composition, source, hole mobility [cm²/(V s)]
"InP (pure material, 300 K)", experimental, 150
"In0.75Al0.25Sb (p-type, 298 K)", experimental, 400
"GaSb (F-43m, 1.5e+17 carriers per cm³, zincblende, p-type, undoped, horizontal Bridgman)", experimental, 700
"Mg2Sn (Fm-3m, fluorite, highest measured value)", experimental, 263
"GaAs (near-intrinsic impurity level, 500 K)", experimental, 70
"InP (F-43m, zincblende, guide value, 300 K)", experimental, 200
"Sb2Te3 (R-3m, film, 7.7e+19 carriers per cm³, rhombohedral, p-type, stoichiometric polycrystalline film, Hall, 298 K)", experimental, 11.7
"Ge (p-type, majority carrier, 298 K)", experimental, 1800